Experimental results

According to lab measurements, NaI (Fm-3m, NaCl structure) has a unit cell of a = 6.462 Å.

According to lab measurements, YNbTiO6 (euxenite, synthetic, Pcan setting) has a unit cell of a = 5.55 Å, b = 14.61 Å, c = 5.185 Å.

According to lab measurements, NbS3 (monoclinic) has a unit cell of a = 4.94 Å, b = 6.74 Å, c = 18.1 Å.

According to lab measurements, (LaF3)0.995(SrF2)0.005 (ceramic, tysonite) has a unit cell of a = 7.19 Å, c = 7.375 Å.